Measured properties

| compound | density [g/cm³], lab-measured |
|---|---|
| Cu (commercial grade, 1273 K) | 8.41 |
| Sb2S3 (stibnite, mineral, from specific gravity) | 4.6 |
| S (α, 369 K) | 2 |
| CaB2O4(H2O)2 (uralborite) | 2.6 |
| K2Th(MoO4)3 (C2/c, monoclinically distorted scheelite, from lattice constants) | 4.75 |
| Mn (β, 293 K) | 7.2 |
| Sc | 2.999 |
| Be (hexagonal, 300 K) | 1.85 |
| Tl (specific gravity relative to water, 293 K) | 11.85 |
| K3BAs2 (monoclinic, calculated from X-ray cell) | 2.464 |
| Mg5(BO3)Cl2(OH)5(H2O)4 (shabynite, measured specific gravity) | 2.32 |
| TlBr (cubic) | 7.55 |